Reported measurements

| formula | unit cell, experimental |
|---|---|
| Se (monoclinic, monoclinic form with beta near 91 deg) | a = 9.05 Å, b = 9.07 Å, c = 11.61 Å |
| Dy2(SO4)3(H2O)8 (monoclinic) | a = 13.491 Å, b = 6.72 Å, c = 18.231 Å |
| Fe (Fm-3m, fcc, high-temperature phase, stable 910-1391 °C) | a = 3.639 Å |
| Cu0.9222Ge0.0778 (fcc) | a = 3.64 Å |
| MgBr2 (P-3m1, CdI2 type) | c = 6.294 Å |
| CsInSnS4 (α, orthorhombic) | a = 18.014 Å, b = 7.624 Å, c = 12.433 Å |
| FeSe (bulk, in-plane) | a = 3.765 Å |
| BaCoO2.85 (hexagonal) | a = 5.59 Å, c = 4.82 Å |